Measured properties

- HgO (298 K): formation enthalpy (measured) -90.52 kJ/mol
- SiO2 (α-cristobalite, 298.15 K): formation enthalpy (measured) -907.6 kJ/mol
- MgCl2(NH3)2: formation enthalpy (measured) -895.3 kJ/mol
- Mg2SiO4 (Pnma, forsterite, 298 K): formation enthalpy (measured) -2172 kJ/mol